composition, source, exciton binding energy [eV]
"CuAlSe2 (A exciton, 10 K)", measured, 0.024
MoS2 (monolayer), measured, 0.57
"Ar (solid, depends on the exciton model applied)", measured, 2.4
"ZnP2 (black modification (type 2), Rydberg constant of D exciton series, E perpendicular to c, 2 K)", measured, 0.042